[experimental] KAlSi3O8 (orthoclase, along [101]): longitudinal speed of sound = 4.76 km/s
[experimental] Ge (along [111]): longitudinal speed of sound = 5.54 km/s
[experimental] LiNbO3 (along 36° Y): longitudinal speed of sound = 7.4 km/s
[experimental] ZrSiO4 (I41/amd, zircon, Hill average from single-crystal elastic constants, 298 K): longitudinal speed of sound = 8.935 km/s
[experimental] (Mg0.92Fe0.072)2SiO4 (olivine, Hill average of single-crystal constants, 298 K): longitudinal speed of sound = 8.422 km/s
[experimental] LiF: longitudinal speed of sound = 7.16 km/s
[experimental] NaBi(MoO4)2 (scheelite type, along [101]): longitudinal speed of sound = 4.04 km/s
[experimental] NH4Cl (Pm-3m, CsCl type, hypersonic, at 17.198 GHz, along [110], 297 K): longitudinal speed of sound = 4.688 km/s
[experimental] CaCO3 (R-3c, calcite): longitudinal speed of sound = 6.26 km/s
[experimental] CaCO3 (R-3c, calcite): longitudinal speed of sound = 6.34 km/s